Values from experiment

[lab-measured] Pt (thin rod): Young's modulus = 167 GPa
[lab-measured] Ti (473 K): Young's modulus = 98.067 GPa
[lab-measured] Au (minimum over crystal directions, 298 K): Young's modulus = 42.9 GPa
[lab-measured] AlN (P63mc, ceramic, wurtzite, hot-pressed, 1273 K): Young's modulus = 314 GPa